Measured properties

According to lab measurements, ThO2 (298 K) has a standard entropy of 65.27 J/(mol K).

In the laboratory, MgCl2 (298 K) shows a standard entropy of 89.5 J/(mol K).

According to lab measurements, CaO (298 K) has a standard entropy of 38.1 J/(mol K).

In the laboratory, FeWO4 (P2/c, ferberite, 298.15 K) shows a standard entropy of 131.8 J/(mol K).